Experimental results

## WAs2
Measured results
unit cell: a = 9.085 Å, b = 3.318 Å, c = 7.69 Å

## Tl3PbBr5 (P41, high-temperature form, 298 K)
Measured results
unit cell: a = 8.903 Å, c = 15.486 Å

## TlI3 (orthorhombic)
Measured results
unit cell: a = 6.4 Å, b = 9.42 Å, c = 10.58 Å

## H2O (ice V, metastable at atmospheric pressure, 110 K)
Measured results
unit cell: a = 9.22 Å, b = 7.54 Å, c = 10.35 Å

## CuFeS2 (I-42d, powder, chalcopyrite, natural sample, possibly slightly substituted or oxidised)
Measured results
unit cell: a = 5.274 Å, c = 10.389 Å

## CuInS2 (I-42d, chalcopyrite)
Measured results
unit cell: c = 11.141 Å

## Cs4PbI6 (R-3c)
Measured results
unit cell: a = 14.528 Å, c = 18.313 Å

## Fe2O3 (P4132, maghemite, γ)
Measured results
unit cell: a = 8.351 Å

## UGaPt (P-62m, Fe2P type)
Measured results
unit cell: c = 4.065 Å

## SnS (SnS type)
Measured results
unit cell: c = 4.349 Å

## Ce(SO4)2 (orthorhombic)
Measured results
unit cell: a = 9.32 Å, b = 8.89 Å, c = 13.39 Å

## CaB6 (Pm-3m, CaB6 type, 300 K)
Measured results
unit cell: a = 4.152 Å

## Mn3O4 (I41/amd, hausmannite (α, tetragonal distorted spinel), 723 K)
Measured results
unit cell: a = 5.76 Å, c = 9.47 Å

## Ca2MgAl2(SiO4)(Si2O7)(OH)2(H2O) (pumpellyite-(Mg))
Measured results
unit cell: a = 8.82 Å

## MgCr2O4 (Fd-3m, spinel, 298 K)
Measured results
unit cell: a = 8.312 Å

## LaOBr (P4/nmm, PbFCl type)
Measured results
unit cell: a = 4.14 Å, c = 7.36 Å